[measured] ZnS (zincblende, deduced from lattice constant, for Zn-S): bond length = 2.342 Å
[measured] W (for W-W): bond length = 2.735 Å
[measured] Pr (α, h.c.p. (c = 11.835 A), for Pr-Pr, 298 K): bond length = 3.64 Å
[measured] Sn (β, for Sn-Sn): bond length = 3.02 Å
[measured] C60 (Pa-3, primitive cubic, orientationally ordered, 6/6 bond, between two hexagons, for C-C, 5 K): bond length = 1.391 Å
[measured] Al2SiO5 (andalusite, mean over the five bonds of site Al2, for Al-O): bond length = 1.836 Å
[measured] GaSn2V2 (Cmce, for V-Sn): bond length = 2.725 Å
[measured] NaAlSi2O6 (mean over SiO4 tetrahedra, for Si-O): bond length = 1.623 Å
[measured] Cs2TcOCl5 (for Tc-O): bond length = 1.65 Å
[measured] VS2 (CdX2 type (layered), for V-S): bond length = 2.37 Å
[measured] Mg2SiO4 (forsterite (α, olivine), shortest at M1 site, for Mg-O): bond length = 2.074 Å
[measured] Sn2(PO4)OH (mean over PO4 tetrahedra, for P-O): bond length = 1.534 Å
[measured] IrAs3 (Im-3, skutterudite, longer side of pnicogen rectangle, for As-As): bond length = 2.574 Å
[measured] Nd1.8Sr1.2Cu2O6 (equatorial Cu-O, for Cu-O): bond length = 1.928 Å
[measured] CaMnSb2 (Pnma, SrZnSb2 type, for Mn-Sb): bond length = 2.76 Å
[measured] CaTiO3 (Pnma, orthorhombic perovskite, for Ti-O): bond length = 1.961 Å
[measured] KBiO3 (mean Bi-O distance, for Bi-O): bond length = 2.1 Å
[measured] Li (bcc, for Li-Li): bond length = 3.032 Å
[measured] La0.8Sr0.2FeO3 (Fe-O1 bond, for Fe-O): bond length = 1.9647 Å
[measured] Fe90Zr10 (amorphous, as-quenched, shorter of two fitted subshells, for Zr-Fe, 298 K): bond length = 2.62 Å
[measured] Ti (hexagonal, to closest atom out of basal plane, for Ti-Ti): bond length = 2.9 Å
[measured] MnCoO3 (R-3, ilmenite, shorter 3 of 6 bonds, for Mn-O): bond length = 1.88 Å
[measured] HfO2 (monoclinic, bond IIb of HfO7 polyhedron, for Hf-O): bond length = 2.162 Å
[measured] (NH4)4Mo2(NCS)8(H2O)6 (first of two independent dimers, for Mo-Mo): bond length = 2.174 Å